{"formula": "CdS (at 1150 nm, hexagonal (6mm), r33)", "source": "measured", "Pockels coefficient [pm/V]": 3.2}
{"formula": "LiNbO3 (at 633 nm, trigonal, r51, clamped)", "source": "measured", "Pockels coefficient [pm/V]": 28}